Measured properties

Measurements on Fe (373 K) yield a thermal conductivity of 68 W/(m K).